MoWC2
Band gap: 0 eV

RbMoO3(IO3)
Band gap: 3.1 eV